Measured properties

compound & method & magnetic order \\
\hline
FeF3 (P6/mmm, hexagonal tungsten bronze) & experiment & antiferromagnetic \\
EuTe (second type order, as in MnO) & experiment & antiferromagnetic \\
MnAl2O4 (spinel) & experiment & antiferromagnetic \\
Ni50Mn45In5 & experiment & antiferromagnetic \\
Cr2O3 (conventional coarse-grained material) & experiment & antiferromagnetic \\
La2CuO4 (three-dimensional order, depends on oxygen stoichiometry) & experiment & antiferromagnetic \\
NaV2O4 (polycrystal, calcium ferrite type) & experiment & antiferromagnetic \\
EuNbO3 (cubic perovskite) & experiment & ferromagnetic \\